[measured] Be (polycrystal, I-70 grade): thermal conductivity = 220 W/(m K)